[measured] Na2O(Al2O3)5.33 (R-3m, β''-alumina, formal composition, usually stabilised by small MgO or Li2O additions): unit cell = a = 5.59 Å, c = 33.4 Å
[measured] OsSi (P213, cubic FeSi type, 300 K): unit cell = a = 4.729 Å
[measured] Cd3.0Pb7.0(PO4)6(OH)2 (P63/m, apatite): unit cell = a = 9.692 Å, c = 7.174 Å
[measured] Zr (P63/mmc, hcp, 298 K): unit cell = a = 3.22 Å
[measured] Au8Al3 (hexagonal axes): unit cell = a = 7.71 Å, c = 41.9 Å
[measured] Zr0.17Rh0.83 (Pm-3m, Cu3Au type, quenched from 1600 C): unit cell = a = 3.887 Å
[measured] Ag2BaGeSe4 (orthorhombic): unit cell = a = 7.058 Å
[measured] Li0.55Zn0.2Ti0.2V0.05Fe2O4 (Fd-3m, ceramic, spinel): unit cell = a = 8.352 Å
[measured] WB (Bf, phase above 1850 C): unit cell = a = 3.19 Å, b = 8.4 Å, c = 3.07 Å
[measured] Sb2MnO4 (tetragonal): unit cell = a = 8.703 Å, c = 5.992 Å
[measured] Nb0.9Cr0.1 (Nb-rich solubility limit): unit cell = a = 3.248 Å
[measured] Ni50.0Mn28.9Ga21.1 (14M martensite, pseudo-orthorhombic axes): unit cell = a = 6.21 Å, b = 5.82 Å, c = 5.46 Å
[measured] Nb2N (B_i): unit cell = a = 3.058 Å, c = 4.961 Å
[measured] CdS (300 K): unit cell = a = 4.135 Å
[measured] W25O74 (α): unit cell = a = 11.9 Å, b = 3.826 Å, c = 59.64 Å
[measured] In6S7: unit cell = b = 3.887 Å, c = 17.705 Å
[measured] BeF2 (hexagonal C8 type): unit cell = a = 4.72 Å, c = 5.18 Å
[measured] HgCl2(HgO)3 (Fd-3m, cubic): unit cell = a = 9.55 Å
[measured] Tl2CuF4 (tetragonal): unit cell = a = 4.2 Å, c = 13.66 Å
[measured] Mg5(Si4O10)2(OH)2(H2O)8 (palygorskite (attapulgite)): unit cell = a = 13.24 Å, b = 17.89 Å, c = 5.21 Å
[measured] Nd(OH)3 (hexagonal): unit cell = a = 6.42 Å
[measured] AgTl(VO3)2 (diopside structure): unit cell = a = 10.736 Å, b = 10.227 Å, c = 5.83 Å
[measured] Ba0.85Sr0.15TiO3 (ceramic, tetragonal perovskite): unit cell = a = 3.979 Å, c = 4.005 Å
[measured] Nb2C (hexagonal close-packed L'3): unit cell = a = 3.127 Å, c = 4.972 Å
[measured] Cu2SiS3 (orthorhombic, high-temperature modification): unit cell = c = 6.03 Å
[measured] Pt3O4 (cubic): unit cell = a = 5.585 Å
[measured] TlClO4 (high temperature form): unit cell = a = 7.7 Å
[measured] Ba14CaN6Na22 (P63/mmc, 293 K): unit cell = a = 12.666 Å, c = 12.635 Å
[measured] Bi2K (cF24): unit cell = a = 9.52 Å
[measured] Ti3O5 (high-temperature monoclinic (anosovite-like), metastable at room temperature, 298 K): unit cell = a = 9.828 Å, b = 3.776 Å, c = 9.898 Å
[measured] Ca2SiO4 (γ, olivine type, Pnma setting): unit cell = a = 11.225 Å
[measured] TmNi4Au (F-43m, powder, MgSnCu4 type): unit cell = a = 6.967 Å